Values from experiment

- Fe (α, bulk, approximate): Curie temperature (measured) 1040 K
- SmCo2Fe2B (P6/mmm, CeCo4B type): Curie temperature (measured) 768 K
- K2Cr8O16 (I4/m, hollandite): Curie temperature (measured) 180 K
- Dy0.5Er0.5Al2: Curie temperature (measured) 38 K
- Mn3O4 (spinel): Curie temperature (measured) 43 K
- GdAl2 (Fd-3m, C15): Curie temperature (measured) 176 K
- Gd2.1Co16.8 (R-3m, Th2Zn17 type): Curie temperature (measured) 1075 K
- Co0.687Ti0.313 (P63/mmc, MgNi2 type): Curie temperature (measured) 18 K
- Fe0.9715Co0.0285: Curie temperature (measured) 1079 K
- ZrZn2 (Fd-3m, C15 Laves (MgCu2 type)): Curie temperature (measured) 29 K
- Ni0.488Fe0.512 (50 wt% Ni permalloy): Curie temperature (measured) 773 K
- Mn4FeGe3: Curie temperature (measured) 322 K